Laboratory data

Ba8Pt2.7Ge41.8 (clathrate type I, 298 K) was studied experimentally, and its unit cell equals a = 10.726 Å. Zn0.98Fe0.02O (P63mc, powder, wurtzite) was studied experimentally, and its unit cell equals a = 3.251 Å, c = 5.205 Å. As measured, Mg3Si2O5(OH)4 (antigorite) is found to have a unit cell of a = 43.53 Å, b = 9.259 Å, c = 7.263 Å. Sm2S3 (orthorhombic high-temperature form) was studied experimentally, and its unit cell equals a = 7.382 Å, b = 15.378 Å, c = 3.974 Å. Ca0.607Mg0.764Fe0.453Al0.273Ti0.081Cr0.036Si1.786O6 (augite) was studied experimentally, and its unit cell equals a = 9.726 Å, b = 8.909 Å, c = 5.268 Å. CaTe (Fm-3m, rock-salt) was studied experimentally, and its unit cell equals a = 6.348 Å. Ti0.325Fe0.242Ga0.433 (298 K) was studied experimentally, and its unit cell equals a = 12.01 Å. As measured, LiF is found to have a unit cell of a = 4.026 Å.